Measured properties

[experimental] Li: heat capacity = 24.41 J/(mol K)
[experimental] W (300 K): heat capacity = 25 J/(mol K)
[experimental] CeO2 (291 K): heat capacity = 66 J/(mol K)
[experimental] NaI (291 K): heat capacity = 50 J/(mol K)
[experimental] Yb: heat capacity = 25.7 J/(mol K)
[experimental] Hf: heat capacity = 24.3 J/(mol K)
[experimental] Mg (298.15 K): heat capacity = 24.89 J/(mol K)
[experimental] Al (99.5% pure, 273 to 373 K): heat capacity = 24.8 J/(mol K)
[experimental] Fe3O4 (magnetite, mean over temperature range, 273 to 373 K): heat capacity = 151 J/(mol K)
[experimental] Sn (white): heat capacity = 25.9 J/(mol K)
[experimental] TiCl2 (298 K): heat capacity = 69.8 J/(mol K)
[experimental] Mn (cubic (complex), 294 K): heat capacity = 26.4 J/(mol K)
[experimental] PbO (litharge, 298 K): heat capacity = 45.8 J/(mol K)
[experimental] La (298 K): heat capacity = 27.11 J/(mol K)
[experimental] AgBr (291 K): heat capacity = 54 J/(mol K)
[experimental] CdO (crystalline, 290.4 K): heat capacity = 43.1 J/(mol K)
[experimental] Gd (mean over 0-100 C, 273 to 373 K): heat capacity = 36.2 J/(mol K)
[experimental] MgO: heat capacity = 38.2 J/(mol K)
[experimental] ScF3 (Pm-3m, ReO3 type, 298 K): heat capacity = 83.3 J/(mol K)
[experimental] CdO (298 K): heat capacity = 44.7 J/(mol K)
[experimental] K: heat capacity = 27.8 J/(mol K)
[experimental] Fe (Im-3m, bcc, high purity iron, 298 K): heat capacity = 24.3 J/(mol K)
[experimental] TaSi2 (sample contains 1.30 wt% C, 300 K): heat capacity = 70.95 J/(mol K)
[experimental] Be (grade I-70A): heat capacity = 16.4 J/(mol K)